Measured properties

- NiS (298.15 K): heat capacity (experimental) 46.9 J/(mol K)
- PbO2 (β, tetragonal, 298 K): heat capacity (experimental) 64.6 J/(mol K)
- PbS (galena, 282.7 K): heat capacity (experimental) 50.88 J/(mol K)
- BeO (ceramic, 99.5% BeO): heat capacity (experimental) 27.2 J/(mol K)
- Ti (hexagonal): heat capacity (experimental) 25.2 J/(mol K)
- Cu2S (298 K): heat capacity (experimental) 76.3 J/(mol K)
- Zn (mean over range, 273 to 373 K): heat capacity (experimental) 26.1 J/(mol K)
- Zn (mean over range, 273 to 373 K): heat capacity (experimental) 26 J/(mol K)
- CaF2: heat capacity (experimental) 66.6 J/(mol K)
- Sb (273 to 373 K): heat capacity (experimental) 26.1 J/(mol K)
- Fe2O3 (hematite): heat capacity (experimental) 104.77 J/(mol K)
- SrSiO3 (296.39 K): heat capacity (experimental) 88.3 J/(mol K)
- Al2(SO4)3(H2O)18 (307 K): heat capacity (experimental) 987 J/(mol K)
- Pd (Fm-3m, fcc, 293 K): heat capacity (experimental) 25.8 J/(mol K)
- UO3(H2O) (Pbca, β, 298.15 K): heat capacity (experimental) 117.3 J/(mol K)
- Nb (bcc): heat capacity (experimental) 24.6 J/(mol K)
- SiO2 (silica filler): heat capacity (experimental) 48 J/(mol K)
- MgTiO3 (R-3, geikielite, 298.15 K): heat capacity (experimental) 91.9 J/(mol K)
- LaCl3(H2O)7 (298 K): heat capacity (experimental) 431 J/(mol K)
- Na (293 K): heat capacity (experimental) 28.4 J/(mol K)
- NbCl5 (polycrystal, 298.15 K): heat capacity (experimental) 147.9 J/(mol K)
- Re: heat capacity (experimental) 25.47 J/(mol K)
- In (I4/mmm, tetragonal, In type, 298 K): heat capacity (experimental) 26.732 J/(mol K)
- TiN: heat capacity (experimental) 36.2 J/(mol K)